SiC (ceramic, hot isostatically pressed, Al-doped) | measured | density 3.2 g/cm³
P (red-III) | measured | density 2.3 g/cm³
Ge2Sb2Te5 (metastable cubic, X-ray density, 20% vacancy) | measured | density 6.3 g/cm³
Pu (theoretical (full) density) | measured | density 20 g/cm³
Ag16Ge3Te11 | measured | density 7.3 g/cm³
Rb2CdSn3S8 (β, cubic, calculated from X-ray cell) | measured | density 3.7 g/cm³
Al2O3(H2O) | measured | density 3 g/cm³
Sb2O3 (printed as specific gravity) | measured | density 5.7 g/cm³
H2O (ice, air-free, 273 K) | measured | density 0.92 g/cm³
Ba(UO2)2(PO4)2(H2O)8 (P42/n, meta-uranocircite I, X-ray density) | measured | density 3.9 g/cm³
Sc (298 K) | measured | density 2.9 g/cm³
K2SiO3 (orthorhombic) | measured | density 2.4 g/cm³
Pu (η, face-centred tetragonal, phase stable 450-472 C) | measured | density 16 g/cm³
BaSO4 (orthorhombic, 298 K) | measured | density 4.5 g/cm³
BeO (ceramic, α, ~99% pure) | measured | density 3 g/cm³
AgCN (Fm-3m, cubic (B1)) | measured | density 4.8 g/cm³
Mn7SiO12 (I41/acd, braunite) | measured | density 4.8 g/cm³
RhSn2 (CoGe2 type, low-temperature form) | measured | density 9.4 g/cm³
Ca2ZnSi2O7 (P-421m, hardystonite) | measured | density 3.4 g/cm³
In2O3 (cubic) | measured | density 7 g/cm³
Mo2S3 (288 K) | measured | density 5.9 g/cm³
Sr(NO3)2 (Pa-3) | measured | density 3 g/cm³
Pr0.66Er2.34Ge1.28S7 (hexagonal, calculated from X-ray cell) | measured | density 5.5 g/cm³
Ag0.942Pt0.058 | measured | density 11 g/cm³
KBi(WO4)2 (calculated from the unit cell) | measured | density 7.5 g/cm³
CeO2 (Fm-3m, fluorite, 299 K) | measured | density 7.2 g/cm³
Sb2O3 (senarmontite, cubic, 299 K) | measured | density 5.6 g/cm³
Be (polycrystal, up to 1.5 wt% BeO impurity) | measured | density 1.9 g/cm³
Fe2(SeO3)3(H2O)6 (P21/c, mandarinoite, measured specific gravity) | measured | density 2.9 g/cm³
Ni3O2(OH)4 (powder, X-ray density from hexagonal layer-structure cell) | measured | density 3.9 g/cm³
BCl3 (P63, hexagonal, calculated from crystal structure) | measured | density 1.8 g/cm³
CeCa(CO3)2F (synchysite) | measured | density 3.9 g/cm³